| compound | static permittivity, measured |
|---|---|
| CaCO3 (R-3c, calcite, at 1-10 kHz, in the basal plane, 293 K) | 8.5 |
| TiO2 (P42/mnm, rutile, at 1 MHz, in the basal plane, 298 K) | 85.8 |
| Sr0.05Ba0.95Y0.5Ta0.5O3 (ceramic, at microwave (GHz) frequency) | 33 |
| CdS (hexagonal (6mm), unclamped, along c) | 10 |
| AlN (clamped (constant strain), along c) | 11 |
| LiCl (Fm-3m, NaCl structure, 500 Hz to 20 MHz, 300 K) | 11.89 |
| KF (Fm-3m, NaCl structure, 300 K) | 5.51 |
| Ba4.35Na1.65Nb9.65Ti0.35O30 (along a, 298 K) | 206 |
| YFeO3 (orthoferrite, at 527 GHz, along b, 300 K) | 21.9 |
| Si3N4 (ceramic, at 8-10 GHz, reaction-bonded, extrapolated to zero porosity, 298 K) | 9 |
| Ba0.75Ca0.25TiO3 (ceramic, at 1 kHz, sintered at 1350 C, grain size 0.70 um, 298 K) | 839.9 |
| Ba0.75Sr0.25TiO3 (film, 50 nm thick film, Pt electrodes) | 320 |
| Ba0.55Sr0.45TiO3 (film, 200 nm thick film, Pt electrodes) | 320 |
| Bi0.47Na0.47Ba0.06TiO3 (ceramic, perovskite, poled, constant stress, perpendicular to poling axis) | 733 |
| S (polycrystal, freshly cast, static) | 4.05 |
| Gd2(MoO4)3 (constant strain (clamped), at 1 kHz, 298 K) | 9.5 |
| SiO2 (α-quartz, constant stress, along c, 293 K) | 4.634 |
| SiO2 (amorphous, film, LPCVD from TEOS + O2 at 700 C) | 4 |
| Ba3ZnNb2O9 (ceramic, perovskite, annealed in N2, at 9.5 GHz) | 41 |
| CdS (P63mc, wurtzite, along c, 290 K) | 8.9 |
| ZrSiO4 (zircon, at 100 MHz, in the basal plane, 293 K) | 12 |
| Sr2Nb2O7 (ceramic, at 7 GHz) | 52 |
| CaMgSi2O6 (ceramic, diopside, at microwave frequency) | 7.6 |
| BaTiO3 (4mm, unclamped, in the basal plane) | 4400 |